Experimental results

By experiment, one obtains for VPO4F (monoclinic) a monoclinic angle β of 118.09 °. By experiment, one obtains for GeP (GaTe type, monoclinic) a monoclinic angle β of 101.1 °. By experiment, one obtains for Cs2GaP3O10 (monoclinic) a monoclinic angle β of 94.97 °. By experiment, one obtains for K2Cu2GeS4 (monoclinic) a monoclinic angle β of 112.83 °. Measurements on Ni49.9Mn28.5Ga21.6 (polycrystal, 7M martensite, as-spun fibre, 263 K) yield a monoclinic angle β of 93.6 °. Measurements on LiKPO3F yield a monoclinic angle β of 91.24 °. Measurements on Al2(OH)4SO4(H2O)5 (meta-aluminite) yield a monoclinic angle β of 106.73 °. Measurements on Na9Sb(Ge2Se6)2 (monoclinic) yield a monoclinic angle β of 122.1 °. Measurements on F2 (α) yield a monoclinic angle β of 102.17 °. By experiment, one obtains for Cs2(RuCl4(H2O)(NO))Cl(H2O) a monoclinic angle β of 103.9 °. Measurements on Rb2Ag2GeS4 (monoclinic) yield a monoclinic angle β of 115.66 °. Measurements on KAlSi3O8 (adularia, natural, 89% Or, 9% Ab) yield a monoclinic angle β of 116.01 °. Measurements on W20O58 (β) yield a monoclinic angle β of 95.72 °. By experiment, one obtains for MoCl3.08 (β-MoCl3) a monoclinic angle β of 91 °. Measurements on Pb5(OH)5Cu(S2O3)3(H2O)2 (steverustite) yield a monoclinic angle β of 96.459 °. Measurements on (NH4)2Ca(PO3(OH))2(H2O) (mundrabillaite) yield a monoclinic angle β of 98 °. By experiment, one obtains for Re3P4 (Fe3Se4 type) a monoclinic angle β of 114.07 °. Measurements on Mn3(PO4)2(H2O)7 (switzerite, P21/a setting) yield a monoclinic angle β of 110.05 °. By experiment, one obtains for CuMnO2 (powder, crednerite) a monoclinic angle β of 104.08 °. Measurements on SrSiN2 (monoclinic P21/c) yield a monoclinic angle β of 113.5 °. By experiment, one obtains for Nd4Si9Al5O30N (W-phase, approximate composition from EDAX) a monoclinic angle β of 107.8 °. By experiment, one obtains for Li2MnSiO4 (P2_1/n) a monoclinic angle β of 90.99 °. Measurements on CaTiSiO5 (titanite) yield a monoclinic angle β of 113.86 °. By experiment, one obtains for PbAl2Si2O8 (disordered celsian, 298 K) a monoclinic angle β of 115.24 °.